Experimental results

Experiment gives In2O3 (film, at 620 nm, RF sputtered, at film-substrate interface) a refractive index of 2.08.
Experiments find that Ca3Mn(SO4)2(OH)6(H2O)3 (P-62c, at 589 nm, despujolsite, in the basal plane) has a refractive index of 1.656.
Experiment gives La2OSiO4 (at 589 nm, greatest principal value) a refractive index of 1.875.
Experiments find that CaMnMg2Fe2(PO4)4(OH)2(H2O)8 (at 589 nm, jahnsite, greatest principal value) has a refractive index of 1.67.
Experiments find that SiO2 (amorphous, at 599600 nm, at 0.5 THz) has a refractive index of 1.96.
Experiment gives Ge (at 1550 nm) a refractive index of 4.275.
Experiments find that Mg(OH)2 (at 589 nm, brucite) has a refractive index of 1.57.
Experiments find that Pt(NH3)2(NO2)2BrCl (isomer with NH3 trans to NH3, least principal value) has a refractive index of 1.752.
Experiment gives P (at 657 nm, white (P4)) a refractive index of 2.093.
Experiments find that Te (at 4000 nm, in the basal plane) has a refractive index of 4.95.
Experiments find that Na2Mg38Al24(CO3)13(SO4)8(OH)108(H2O)56 (R-3m, at 589 nm, motukoreaite, average index, variable water content) has a refractive index of 1.51.
Experiments find that Pt (at 589 nm, 300 K) has a refractive index of 2.23.
Experiment gives CaFe(SiO3)2 (at 589 nm, hedenbergite, anisotropic crystal) a refractive index of 1.73.
Experiments find that GaP (at 1000 nm) has a refractive index of 3.18.
Experiments find that KAlSi2O6 (at 589 nm, leucite, 294 K) has a refractive index of 1.509.
Experiments find that LiGaO2 (at 660 nm, least principal value) has a refractive index of 1.7289.